According to lab measurements, Li0.5Fe2.5O4 (spinel) has a Curie temperature of 943 K.
According to lab measurements, Ho2Fe17C2.5 (P63/mmc, Th2Ni17 type, C content approximate) has a Curie temperature of 672 K.
According to lab measurements, Cu0.5Fe0.5Cr2S2.5Se1.5 (Fd-3m, polycrystal, spinel, measured at 5 kOe) has a Curie temperature of 300 K.
In the laboratory, La0.7Ca0.3MnO3 shows a Curie temperature of 256 K.
According to lab measurements, La0.6Ca0.37Ce0.03MnO3 has a Curie temperature of 246 K.
In the laboratory, Nd0.6La0.1Sr0.3MnO3 shows a Curie temperature of 250 K.
According to lab measurements, Fe3Se4 (approximate) has a Curie temperature of 320 K.
According to lab measurements, Fe0.075Pd0.925 has a Curie temperature of 193 K.
In the laboratory, Co2VSn (Fm-3m, L2_1 Heusler) shows a Curie temperature of 95 K.
According to lab measurements, Co0.5Cu0.5Rh2S4 (approximate) has a Curie temperature of 100 K.
In the laboratory, TbN (Fm-3m, powder, NaCl type) shows a Curie temperature of 43 K.
In the laboratory, YCu3Mn4O12 shows a Curie temperature of 400 K.